Experimental results

Experiments find that Sn (in ultra high vacuum or helium) has a mean surface energy of 0.68 J/m². Experiments find that Al (extrapolated to the melting point, 933 K) has a mean surface energy of 1.08 J/m².